Laboratory data

FeO(OH) (at 589 nm, goethite, pure, middle principal value) | measured | refractive index 2.409